Measured properties

Researchers measured CrI3 (for Cr, 4 K) and found that its hyperfine field is 205.11 kOe. When La0.8Sr0.2Mn0.8Fe0.2O3 (powder, probable Fe5+ sextet, 4% abundance, for Fe, 15 K) is measured, the hyperfine field is 254 kOe.